Measured properties

Q: What thermal conductivity has been measured for Hf (polycrystal, provisional value, 273.2 K)?
A: 0.233 W/(cm K).

Q: What thermal conductivity has been measured for Al2O3 (ceramic, 99.5% purity, 298 K)?
A: 0.37 W/(cm K).

Q: What thermal conductivity has been measured for V (Im-3m, bcc, 373 K)?
A: 0.309 W/(cm K).

Q: What thermal conductivity has been measured for Ge (high purity, 1000 K)?
A: 0.171 W/(cm K).